Experimental results

composition & method & unit cell \\
\hline
Ag2HgGeSe4 (cubic, prepared at 700 C; phase not observed at 25 C in later work) & experiment & a = 10.796 Å \\
Sr2CaCu2O6 (I4/mmm) & experiment & a = 3.86 Å, c = 20.4 Å \\
AgPbBiSe0.75Te2.25 (cubic) & experiment & a = 6.191 Å \\
Tl0.409Rb0.409Fe1.563Se2 (I4/m, powder, I4/m Fe-vacancy-ordered 245 phase, majority phase in phase-separated crystals, along c, 400 K) & experiment & c = 14.355 Å \\
Ca2.88Na0.99K0.26Al6.81Si11.15O36(H2O)17.40 (levyne) & experiment & a = 13.338 Å, c = 23.004 Å \\
BN (P63/mmc, hexagonal, highly oriented pyrolytic BN) & experiment & a = 2.504 Å, c = 6.661 Å \\
InAlMnO4 (R-3m, (1,1)-type) & experiment & c = 26.56 Å \\
Ag46.9In38.7Pr14.4 (1/1 approximant, Tsai-type) & experiment & a = 15.39 Å \\
Sn (Fd-3m, α (gray tin), diamond, 286 K) & experiment & a = 6.5 Å \\
Eu4Sb2Te (I-43d, anti-Th3P4 type) & experiment & a = 9.814 Å \\
Cr2GaN (211 MAX phase) & experiment & a = 2.87 Å, c = 12.7 Å \\
CaHo2S4 (Yb3S4 type) & experiment & a = 12.9 Å, b = 13.04 Å, c = 3.86 Å \\
GeS2 (C44 type) & experiment & a = 11.691 Å, b = 22.41 Å \\
Mn1.98Ga0.02O3 (cubic, α-Mn2O3 type, 298 K) & experiment & a = 9.412 Å \\
Mn(NH3)6(ClO4)2 (Fm-3m, K2PtCl6 type (J1_1)) & experiment & a = 11.6 Å \\
RhSb (B31) & experiment & a = 6.32 Å, b = 5.94 Å, c = 3.87 Å \\
CrSi2 (γ hP9) & experiment & a = 4.42 Å \\
SrFe12O19 (P63/mmc, magnetoplumbite) & experiment & c = 23.047 Å \\
ErPdGa2 (MgCuAl2 type) & experiment & a = 4.356 Å, b = 10.02 Å, c = 6.588 Å \\
Cu26V2Sn6S32 (cubic) & experiment & a = 10.757 Å \\
ErFeO3 (orthorhombic) & experiment & a = 5.267 Å, b = 5.581 Å, c = 7.593 Å \\
SmRhO3 (orthorhombic) & experiment & a = 5.323 Å, b = 5.757 Å, c = 7.708 Å \\
Al4.8Si1.2O9.6 (mullite) & experiment & a = 7.583 Å, b = 7.681 Å, c = 2.885 Å \\
ZrRh (Pm-3m, CsCl-type, high-temperature form) & experiment & a = 3.255 Å \\